Laboratory data

formula & method & birefringence \\
\hline
Be3Al2Si6O18 (P6/mcc, beryl, synthetic aquamarine, iron-coloured) & experiment & 0.005 \\
Na2ZrSi4O11 (vlasovite) & experiment & 0.02 \\
SiO2 (P42/mnm, at 589 nm, stishovite, uniaxial positive) & experiment & 0.027 \\
KAl3Si3O10(OH)2 (muscovite) & experiment & 0.042 \\
Li(N2H5)SO4 (Pna21, at 551 nm, orthorhombic, n_c - n_a, 298 K) & experiment & 0.0037 \\
CaAl2Si2O7(OH)2(H2O) (at 589 nm, lawsonite, gamma minus alpha) & experiment & 0.02 \\
NaMgF3 (Pnma, at 589 nm, neighborite) & experiment & 0.003 \\
Zn2SiO4 (at 589 nm, biaxial form) & experiment & 0.009 \\